Values from experiment

When Fe0.7Co0.3 (average per atom, from Slater-Pauling curve) is measured, the saturation moment per atom is 2.5 μB.
Researchers measured CoV2O4 (spinel) and found that its saturation moment per atom is 0.19 μB.
Researchers measured Fe (film, 102 Å layer in Co/Cu/Fe trilayer on glass, average moment) and found that its saturation moment per atom is 2.1 μB.
Researchers measured Fe3O4 (Fd-3m, spinel, 0 K) and found that its saturation moment per atom is 0.586 μB.